| formula | density [g/cm³], experimental |
|---|---|
| Al2O3 (theoretical density) | 3.99 |
| SiO2 (keatite, approximate) | 2.5 |
| Mg2Si2O6 (P21/c, clinoenstatite) | 3.19 |
| Ca2Fe(PO4)2(H2O)4 (P-1, anapaite, calculated from X-ray cell) | 2.811 |
| Na2Sn(OH)6 (given as specific gravity) | 3.03 |
| PSBr3 (cubic, printed as specific gravity, 290 K) | 2.85 |
| Be3Al2Si6O18 (P6/mcc, beryl, emerald variety, from specific gravity) | 2.71 |
| Al2O3 (ceramic, 99.5% alumina) | 3.98 |
| PuO2 (theoretical density, 298 K) | 11.45 |
| C (Fd-3m, diamond, natural, 298 K) | 3.51 |
| Si0.9H0.1 (amorphous, film, a-Si:H, 10% hydrogen content) | 2.2 |
| ZrSiO4 (I41/a, scheelite type) | 5.19 |
| RbFe(SO4)2(H2O)12 (298 K) | 1.93 |
| S (amorphous, 293 K) | 1.87 |
| InTe (layered, solid at the melting point, 969 K) | 5.88 |
| Si (intrinsic, 300 K) | 2.33 |
| C (Fd-3m, diamond, natural type IIa) | 3.5 |
| Mg3(PO4)2 | 2.74 |
| TeCl4 | 2.96 |
| MgCaSiO4 (monticellite, natural mineral, specific gravity) | 3.2 |
| RaCl2 | 4.91 |
| PS(NH2)3 (287 K) | 1.7 |
| SiO2 (silica W) | 1.97 |
| Pb2KNb5O15 | 6.14 |